Laboratory data

Ag2S (high-argentite, cubic (I), 873 K) | measured | density 6.68 g/cm³
CsBr (260 K) | measured | density 4.4571 g/cm³
Li2Ba6CdSn4S16 (cubic, calculated from X-ray cell) | measured | density 4.079 g/cm³
HfO2 | measured | density 10.01 g/cm³
ZrO2 (ceramic, tetragonal, Y2O3-stabilised) | measured | density 6.09 g/cm³
TlBr0.42I0.58 (Pm-3m, CsCl type) | measured | density 7.37 g/cm³
Mn13.09Pd63.91P23 (amorphous) | measured | density 9.36 g/cm³
NaH (Fm-3m, rock-salt) | measured | density 1.363 g/cm³
AlPO4(H2O)2 (Pbca, variscite, calculated from cell) | measured | density 2.61 g/cm³
Ce2S3 (γ) | measured | density 5.25 g/cm³
C (graphite) | measured | density 2.18 g/cm³
LiRhGeO4 (spinel) | measured | density 5.55 g/cm³
SiB14 (β-rhombohedral boron type, 300 K) | measured | density 2.51 g/cm³
Nb5Si3 (D8l) | measured | density 7.16 g/cm³
CaC2 (298 K) | measured | density 2.2 g/cm³
YS (Fm-3m, NaCl type) | measured | density 4.92 g/cm³
CaTiSiO5 (sphene) | measured | density 3.54 g/cm³
H2O (P63/mmc, ice I (hexagonal), 98 K) | measured | density 0.94 g/cm³
Hg3SO4O2 (P3121, schuetteite, synthetic) | measured | density 8.18 g/cm³
Ca3(PO4)2 (R-3m, powder, γ (tuite structure), synthetic, X-ray density) | measured | density 3.452 g/cm³
Ag7GeSe5I (cubic, calculated from lattice parameter, at 0.1 MPa) | measured | density 6.69 g/cm³
Cu3AsS3.25 (tennantite) | measured | density 4.642 g/cm³
TiGe2 (Fddd, TiSi2 type) | measured | density 6.69 g/cm³
AuPb2BiTe2S3 (buckhornite, calculated from X-ray cell) | measured | density 8.34 g/cm³
AlN (P63mc, ceramic, wurtzite) | measured | density 3.27 g/cm³
BiI3 (hexagonal, 298 K) | measured | density 5.78 g/cm³
V (bc cubic, 293 K) | measured | density 6 g/cm³
CeO2 (cerianite) | measured | density 7.13 g/cm³
Co3S4 (linnaeite, 298 K) | measured | density 4.877 g/cm³
MoSi2 (theoretical full density) | measured | density 6.26 g/cm³
MnCl2 (298 K) | measured | density 2.98 g/cm³
Gd (hcp (α-Gd)) | measured | density 7.886 g/cm³